Laboratory data

- Ba2NaNb5O15 (constant stress (free), along b, 296 K): static permittivity (experimental) 247
- Sr0.61Ba0.39Nb2O6 (along [100]): static permittivity (experimental) 450
- NiO (298 K): static permittivity (experimental) 11.75
- CaCO3 (calcite, static (infinite wavelength), in the basal plane): static permittivity (experimental) 8.49
- TiO2 (ceramic, microwave, doped with 0.05 mol% Fe): static permittivity (experimental) 104
- SiC (α, 298 K): static permittivity (experimental) 9.7
- BaTiO3 (in the basal plane, 298 K): static permittivity (experimental) 4300
- Ba3Zn0.3Co0.7NbTaO9 (ceramic, perovskite, microwave frequency, over 95.5% dense): static permittivity (experimental) 33.71